Laboratory data

As measured, CuFeS2 (I-42d, chalcopyrite, p-type, no anisotropy, 300 K) is found to have a hole mobility of 30 cm²/(V s). CoAs3 (polycrystal, 5.7e+17 carriers per cm³, skutterudite, p-type, hot-pressed, 99.6% dense, Hall, 298 K) was studied experimentally, and its hole mobility equals 1320 cm²/(V s). Pb0.8Sn0.2Te (3.1e+19 carriers per cm³, p-type, 4.9e-4 at.% Ag, Hall, 300 K) was studied experimentally, and its hole mobility equals 250 cm²/(V s). As measured, Bi0.96Pb0.04CuSe0.95Te0.05O (polycrystal, 1.8e+20 carriers per cm³, Hall, 300 K) is found to have a hole mobility of 8.6 cm²/(V s). As measured, Si (Fd-3m, diamond, 298 K) is found to have a hole mobility of 470 cm²/(V s). As measured, PbTe (rock salt, 300 K) is found to have a hole mobility of 780 cm²/(V s). As measured, InSb (intrinsic, 298 K) is found to have a hole mobility of 1000 cm²/(V s). As measured, GaP (9.5e+17 carriers per cm³, p-type, 293 K) is found to have a hole mobility of 39 cm²/(V s). As measured, SiC (β) is found to have a hole mobility of 50 cm²/(V s). As measured, Cu2O (film, epitaxial (110) film on MgO, 170 K) is found to have a hole mobility of 363 cm²/(V s). As measured, Zn (293 K) is found to have a hole mobility of 17 cm²/(V s). As measured, Ge (relatively pure p-type, 300 K) is found to have a hole mobility of 1950 cm²/(V s). As measured, Cu2O (film, 1.5e+16 carriers per cm³, cuprite, p-type, 230 nm thick film, Hall, 298 K) is found to have a hole mobility of 5.2 cm²/(V s). As measured, ZnAs2 (1e+16 carriers per cm³, monoclinic, p-type, approximate, Hall, 297 K) is found to have a hole mobility of 50 cm²/(V s). As measured, PbS (highest value obtained, drift, 300 K) is found to have a hole mobility of 1000 cm²/(V s). As measured, GaN (film, 3.8e+17 carriers per cm³, p-type, Mg-doped, annealed at 850 C, Hall, 298 K) is found to have a hole mobility of 13 cm²/(V s).